- W (Bloch-Grüneisen characteristic temperature from resistivity fit, resistivity): Debye temperature (experimental) 333 K
- C (graphite, natural crystal, low-temperature limit, approximate, calorimetric): Debye temperature (experimental) 413 K
- AgCl (elastic): Debye temperature (experimental) 143 K
- N2 (solid, from low-temperature heat capacity, calorimetric): Debye temperature (experimental) 68 K
- Sn (α, calorimetric, 0 K): Debye temperature (experimental) 236 K
- Au: Debye temperature (experimental) 180 K
- VO1.995 (powder, from heat capacity at 150 K, semiconducting phase, calorimetric, 150 K): Debye temperature (experimental) 950 K
- Ag (high-temperature harmonic value, from entropy corrected to fixed volume, calorimetric): Debye temperature (experimental) 211 K
- HgTe (limit T to 0 K, calorimetric): Debye temperature (experimental) 147.5 K
- Pb (from room-temperature mean sound velocity, elastic): Debye temperature (experimental) 96 K
- SnTe (high-temperature constant value): Debye temperature (experimental) 139 K
- CuInTe2 (I-42d, chalcopyrite): Debye temperature (experimental) 195 K